[experimental] Ge6Sb2Te9 (trigonal, 90 K): unit cell = a = 4.18 Å, c = 93.4 Å
[experimental] Ba4.5Nd9Ti18O54 (ceramic): unit cell = a = 12.21 Å, b = 22.34 Å